Experiments find that Bi (R-3m, A7, intra-layer, for Bi-Bi) has a bond length of 3.1 Å.
Experiment gives MoNCl3 (P-1, shortest Mo-Cl, at Mo(2), for Mo-Cl) a bond length of 2.2 Å.
Experiment gives Ho6Co2Ga (Immm, oI36-Ho6Co2Ga type, for Ga-Ho) a bond length of 2.9 Å.
Experiment gives Ni2SiO4 (Fd-3m, spinel, mean over the polyhedron, for Si-O) a bond length of 1.7 Å.
Experiments find that Mo2C (α, oP12, for Mo-C) has a bond length of 2.1 Å.
Experiments find that BiF5 (terminal F, for Bi-F) has a bond length of 1.9 Å.
Experiment gives Cs2Te4O12 (R-3m, Te(2) site, two shorter bonds, for Te-O) a bond length of 1.9 Å.
Experiment gives Eu (Im-3m, A2 (bcc), for Eu-Eu, 298 K) a bond length of 4 Å.
Experiments find that Rb (for Rb-Rb) has a bond length of 5 Å.
Experiment gives Ba8Pt4Yb3O17.5 (Pm-3m, square-planar Pt(II), for Pt-O) a bond length of 2 Å.
Experiments find that MgS (for Mg-S) has a bond length of 2.6 Å.
Experiments find that In(OH)3 (Sc(OH)3 type, for In-O) has a bond length of 2.2 Å.